composition	band gap (lab-measured) [eV]
CdTe (approximate value, 298 K)	1.5
CdTe (band-to-band emission line, photoluminescence, 4.2 K)	1.6
FeSi2 (β, intrinsic)	0.8
GaP (zinc-blende, indirect, X1-Γ8, 0 K)	2.3
TiO2 (P42/mnm, rutile, bulk, listed as optical band gap)	3.0
ZnGa2Te4 (defect chalcopyrite (uncertain), 298 K)	1.4
AlN (P63mc, wurtzite, direct (Γ, A valence band), extrapolated to 0 K, 0 K)	6.2
ZnSe (F-43m, zincblende, direct, 298 K)	2.6
Ag2Se (approximate)	0.1
Ag2BaGeS4 (tetragonal)	2.1
AgGaS2 (chalcopyrite, direct, 298 K)	2.6
GaAs (zincblende, direct, T up to about 10 K, 10 K)	1.5
La2Hf2O7 (film, photoconductivity)	5.6
Li2In2GeS6 (monoclinic)	3.5
In2Ge2O7	4.4
LaRhO3	1.4